compound, source, melting point [°C]
"PbSe (congruent, liquidus maximum at 50.005 at.% Se)", measured, 1060
Mg2SiO4, measured, 1900
"Ti2Co (Fd-3m, Fe3W3C type, incongruent)", measured, 1060
ZnSnAs2, measured, 775
Na2CO3, measured, 856
Pm (hexagonal), measured, 1040
Ag2SO4, measured, 657
Sr, measured, 781
PbMoO4 (I41/a), measured, 1070
"RbNaZnP2O7 (P21/c, monoclinic)", measured, 738
TiCl4, measured, -22
Mo (cubic), measured, 2600